Dy (onset of in-plane helical order) | measured | Néel temperature 178 K
CoF3 (rhombohedral VF3 type) | measured | Néel temperature 460 K
Fe0.749Mn0.251Cl2 | measured | Néel temperature 13.4 K
CeIn3 (ambient pressure) | measured | Néel temperature 10 K
MnO2 (Fd-3m, λ (spinel type)) | measured | Néel temperature 32 K
ErBa2Cu3O7 (rare-earth sublattice ordering, oxygen-rich) | measured | Néel temperature 0.5 K
TmMnO3 (P63cm, powder, hexagonal) | measured | Néel temperature 86 K
FeCl2 | measured | Néel temperature 23 K